Values from experiment

Q: What piezoelectric coefficient e33 has been measured for CdS (298 K)?
A: 0.44 C/m².

Task: give the experimental result for AlN (P63mc, wurtzite, 298 K).
Answer: piezoelectric coefficient e33 1.6 C/m²

Q: What piezoelectric coefficient e33 has been measured for SbSI (298 K)?
A: 13 C/m².

Task: give the experimental result for K0.47Na0.53NbO3 (poled along pseudocubic [001]).
Answer: piezoelectric coefficient e33 11 C/m²

Task: give the experimental result for Pb0.988(Ti0.48Zr0.52)0.976Nb0.024O3 (ceramic, poled ceramic).
Answer: piezoelectric coefficient e33 16 C/m²

Task: give the experimental result for ZnS (hexagonal 6mm).
Answer: piezoelectric coefficient e33 0.27 C/m²

Task: give the experimental result for ZnO.
Answer: piezoelectric coefficient e33 1.3 C/m²

Task: give the experimental result for SbSI (polycrystal, polar axes aligned, 273 K).
Answer: piezoelectric coefficient e33 13 C/m²